Values from experiment

Q: What unit cell has been measured for LiMgVO4 (spinel, high-pressure phase)?
A: a = 8.27 Å.

Q: What unit cell has been measured for CdY4S7 (monoclinic)?
A: b = 3.83 Å.

Task: give the experimental result for Cu2HgSnSe4 (tetragonal).
Answer: unit cell c = 11.47 Å

Task: give the experimental result for Al2Si2O5(OH)4 (halloysite).
Answer: unit cell a = 5.14 Å, b = 8.9 Å, c = 14.9 Å

Task: give the experimental result for ZnAg(PO3)3.
Answer: unit cell a = 13.95 Å, b = 10.735 Å, c = 9.951 Å

Task: give the experimental result for KAlSi3O8 (microcline, 298 K).
Answer: unit cell a = 8.582 Å, b = 12.964 Å, c = 7.222 Å

Q: What unit cell has been measured for Al4SiN4O2 (15R)?
A: a = 3.013 Å, c = 41.862 Å.

Task: give the experimental result for Fe1.13Cr1.87O4 (Fd-3m, powder, spinel, crystallite size 300 nm).
Answer: unit cell a = 8.383 Å

Q: What unit cell has been measured for NaEu(WO4)2 (I41/a, scheelite)?
A: a = 5.253 Å, c = 11.407 Å.

Task: give the experimental result for Bi0.665Dy0.035Pb0.3Fe0.85Nb0.15O3 (R3c, ceramic, R3c perovskite).
Answer: unit cell a = 5.632 Å, c = 13.891 Å

Task: give the experimental result for PbS (Fm-3m, rock-salt, 300 K).
Answer: unit cell a = 5.94 Å

Q: What unit cell has been measured for SiO2 (powder, quartz)?
A: c = 5.402 Å.

Q: What unit cell has been measured for BaZn13 (Fm-3c, NaZn13 type)?
A: a = 12.35 Å.

Q: What unit cell has been measured for CsH (Fm-3m, rock salt)?
A: a = 6.39 Å.

Q: What unit cell has been measured for Ca(NH4)2P4O12(H2O)2?
A: a = 16.783 Å, b = 10.888 Å, c = 7.913 Å.

Task: give the experimental result for ZrC0.957 (Fm-3m, NaCl type, 975 K).
Answer: unit cell a = 4.705 Å